ZnAl6(PO4)4(OH)8(H2O)4 (faustite, triclinic) | measured | unit cell a = 7.419 Å, b = 7.629 Å, c = 9.905 Å
Bi2S3 (orthorhombic) | measured | unit cell a = 11.13 Å, b = 11.27 Å, c = 3.97 Å
YBa2Cu3O7 (film, orthorhombic perovskite, oxygen-deficient O7-x, x not stated; sputtered on Si at 650 C, 298 K) | measured | unit cell a = 3.845 Å, b = 3.886 Å, c = 11.66 Å
K1.7Na0.3ZrSi6O15 (dalyite) | measured | unit cell a = 7.371 Å, b = 7.73 Å, c = 6.912 Å